formula & method & defect level above the valence band [meV] \\
\hline
ZnSe (film, shallow acceptor, lightly N-doped MBE layer, corrected for strain, for N) & experiment & 111 \\
Si (acceptor, B-doped Si, Poole-Frenkel corrected, assuming capture cross section varies as T^-2, for Cd-related centre Cd(B1)) & experiment & 210 \\
GaAs (film, shallow acceptor, MBE grown, for Be) & experiment & 29 \\
GaAs (acceptor on As site, ground state, for C) & experiment & 27 \\
GaN (acceptor, Ca-implanted, annealed at 1100 C, for Ca) & experiment & 169 \\
ZnSe (film, acceptor, substitutional Li, approximate, annealed undoped MBE layers, for Li) & experiment & 114 \\
GaN (acceptor, approximate value, for Mg) & experiment & 160 \\
SiC (P63mc, 6H, acceptor, for Be, 280 to 420 K) & experiment & 320 \\
CdTe (acceptor, for Li) & experiment & 58 \\
GaN (acceptor, Ga site, from free-electron-to-acceptor emission, for Mg, 35 K) & experiment & 220 \\
CdS (acceptor, anion site, for As) & experiment & 1000 \\
Si (substitutional acceptor, 0/-, for Al) & experiment & 68 \\
GaAs (acceptor, on As site, for C) & experiment & 26 \\